Experiments find that Ag3AsS3 (at 633 nm, proustite, r13, unclamped) has a Pockels coefficient of 2 pm/V.
Experiments find that GaP (F-43m, zincblende, r41) has a Pockels coefficient of -1.07 pm/V.
Experiment gives LiTaO3 (r13, clamped) a Pockels coefficient of 7.9 pm/V.
Experiments find that GaP (F-43m, at 3390 nm, zincblende, r41, clamped) has a Pockels coefficient of -0.97 pm/V.
Experiments find that BaTiO3 (at 546 nm, r33, unclamped) has a Pockels coefficient of 97 pm/V.
Experiments find that HgS (at 3390 nm, trigonal (32), r11, clamped) has a Pockels coefficient of 4.2 pm/V.
Experiment gives KH2PO4 (tetragonal, r63) a Pockels coefficient of 10.6 pm/V.
Experiment gives K0.47Na0.47Li0.06Nb0.94Bi0.06O3 (ceramic, effective linear coefficient r_c, poled, hot-pressed, 298 K) a Pockels coefficient of 155 pm/V.
Experiment gives LiInS2 (at 1064 nm, r23, unclamped, 298 K) a Pockels coefficient of 0.42 pm/V.
Experiments find that ZnTe (F-43m, at 10600 nm, zincblende, r41, unclamped) has a Pockels coefficient of 3.9 pm/V.
Experiments find that NH4H2AsO4 (I-42d, at 550 nm, tetragonal, r63, unclamped, 298 K) has a Pockels coefficient of 9.2 pm/V.
Experiment gives LiNbO3 (at 632.8 nm, r22, unclamped, at 1 kHz, Li/(Li+Nb) = 49.95%) a Pockels coefficient of 9.89 pm/V.
Experiments find that LiTaO3 (r33) has a Pockels coefficient of 30 pm/V.
Experiment gives ZnS (hexagonal 6mm, r13) a Pockels coefficient of 0.9 pm/V.
Experiment gives ZnTe (at 633 nm, cubic, point group -43m, r41) a Pockels coefficient of 4.04 pm/V.
Experiment gives LiNbO3 (at 633 nm, rc, unclamped) a Pockels coefficient of 18 pm/V.